{"formula": "CuI", "source": "measured", "elastic constant C44 [GPa]": 18}
{"formula": "Ar (solid, 80 K)", "source": "measured", "elastic constant C44 [GPa]": 0.98}
{"formula": "InSb (298 K)", "source": "measured", "elastic constant C44 [GPa]": 31}